Experimental results

Researchers measured CaZrO3 (monoclinic) and found that its melting point is 2350 °C. When SrH2 is measured, the melting point is 1050 °C.